Values from experiment

In the laboratory, Bi2Te3 (approximate) shows a melting point of 570 °C.
In the laboratory, NH4Al(SO4)2(H2O)12 (cubic) shows a melting point of 94 °C.
According to lab measurements, Na3SbS4(H2O)9 (cubic) has a melting point of 87 °C.
In the laboratory, POBr3 shows a melting point of 55 °C.